compound & method & density [g/cm³] \\
\hline
Ag2Ga2SiSe6 (α, tetragonal) & experiment & 5.344 \\
SbBr3 (P212121, alpha, calculated from X-ray cell) & experiment & 4.36 \\
InSmS3 (Pbam, orthorhombic, directly measured density) & experiment & 5.08 \\
Cu5FeS4 (bornite, specific gravity of natural mineral) & experiment & 5.1 \\
Fe0.91Si0.09 (298 K) & experiment & 7.601 \\
NaK2AlAs2 (orthorhombic, X-ray density) & experiment & 2.85 \\
Rb2CO3 & experiment & 3.5 \\
Y2O3 (theoretical density) & experiment & 5.03 \\
RbGaGeSe4 (orthorhombic, from X-ray cell) & experiment & 4.419 \\
K2Mg(CO3)2 (amorphous, glass) & experiment & 2.39 \\
YbH3 (fcc) & experiment & 8.33 \\
Na2B4O7(H2O)10 (borax, given as specific gravity) & experiment & 1.71 \\